Values from experiment

Researchers measured PtSn2 (Fm-3m, fluorite type) and found that its unit cell is a = 6.41 Å.
When Al (298 K) is measured, the unit cell is a = 4.049 Å.
When VC0.65 (Fm-3m, B1 (NaCl)) is measured, the unit cell is a = 4.128 Å.
When NaI is measured, the unit cell is a = 6.473 Å.
When CuSe2Cl (monoclinic) is measured, the unit cell is a = 7.724 Å, b = 4.655 Å, c = 14.573 Å.
When Ga4Sm9 (I4/m, Ga4Sm9 type) is measured, the unit cell is a = 11.94 Å, c = 5.081 Å.
When NaInF4 (hexagonal) is measured, the unit cell is a = 13.18 Å, c = 9.39 Å.
When KFeGe3O8 (powder, hexagonal, high-pressure synthesis, tentative powder indexing) is measured, the unit cell is a = 7.99 Å, c = 6.99 Å.
Researchers measured Ca5SiP2O12 (P-3m1) and found that its unit cell is a = 5.22 Å, c = 6.91 Å.
Researchers measured PdO (P42/mmc, tetragonal) and found that its unit cell is c = 5.337 Å.
When NaFePO4 (maricite) is measured, the unit cell is a = 6.861 Å, b = 8.987 Å, c = 5.045 Å.
When Nd0.9Ca0.1Fe0.9Sn0.1O3 (ceramic, distorted perovskite, 298 K) is measured, the unit cell is a = 5.476 Å, b = 5.608 Å, c = 7.788 Å.